{"formula": "NH4Cl (III, ordered CsCl type, 150 K)", "source": "lab-measured", "zone-centre LO phonon [cm⁻¹]": 272}
{"formula": "InAs (F-43m, zincblende)", "source": "lab-measured", "zone-centre LO phonon [cm⁻¹]": 240}
{"formula": "GaN (P63mc, wurtzite, A1, low free-carrier limit)", "source": "lab-measured", "zone-centre LO phonon [cm⁻¹]": 736}
{"formula": "ZnO (film, A1)", "source": "lab-measured", "zone-centre LO phonon [cm⁻¹]": 572}
{"formula": "InN (P63mc, film, wurtzite, polycrystalline film)", "source": "lab-measured", "zone-centre LO phonon [cm⁻¹]": 585}
{"formula": "ZnS0.330Se0.670 (lower of two LO modes)", "source": "lab-measured", "zone-centre LO phonon [cm⁻¹]": 242}
{"formula": "Ga0.47In0.53As (GaAs-type mode)", "source": "lab-measured", "zone-centre LO phonon [cm⁻¹]": 271}
{"formula": "EuSe (face centered cubic)", "source": "lab-measured", "zone-centre LO phonon [cm⁻¹]": 182}
{"formula": "HgTe (F-43m, zincblende, 77 K)", "source": "lab-measured", "zone-centre LO phonon [cm⁻¹]": 138}
{"formula": "GaN (film, zincblende)", "source": "lab-measured", "zone-centre LO phonon [cm⁻¹]": 740}
{"formula": "GaAs", "source": "lab-measured", "zone-centre LO phonon [cm⁻¹]": 291.9}
{"formula": "InN (P63mc, wurtzite, A1, 300 K)", "source": "lab-measured", "zone-centre LO phonon [cm⁻¹]": 586}
{"formula": "SrF2", "source": "lab-measured", "zone-centre LO phonon [cm⁻¹]": 374}
{"formula": "ZnS0.330Se0.670 (lower-frequency of two LO modes)", "source": "lab-measured", "zone-centre LO phonon [cm⁻¹]": 242}
{"formula": "SiC (α, wurtzite, A1 (E parallel to c))", "source": "lab-measured", "zone-centre LO phonon [cm⁻¹]": 964}
{"formula": "SiC (F-43m, β)", "source": "lab-measured", "zone-centre LO phonon [cm⁻¹]": 976}
{"formula": "AlAs (298 K)", "source": "lab-measured", "zone-centre LO phonon [cm⁻¹]": 400}
{"formula": "RbI (Fm-3m, NaCl structure, 80 K)", "source": "lab-measured", "zone-centre LO phonon [cm⁻¹]": 105}
{"formula": "AlSb (F-43m, zincblende)", "source": "lab-measured", "zone-centre LO phonon [cm⁻¹]": 334}
{"formula": "SiC (cubic, CVD material with residual strain)", "source": "lab-measured", "zone-centre LO phonon [cm⁻¹]": 975}
{"formula": "HgTe (F-43m, cubic)", "source": "lab-measured", "zone-centre LO phonon [cm⁻¹]": 138}
{"formula": "BP (F-43m, sphalerite)", "source": "lab-measured", "zone-centre LO phonon [cm⁻¹]": 831}
{"formula": "MgO (cubic)", "source": "lab-measured", "zone-centre LO phonon [cm⁻¹]": 725}
{"formula": "ZnSe (F-43m, zincblende)", "source": "lab-measured", "zone-centre LO phonon [cm⁻¹]": 251}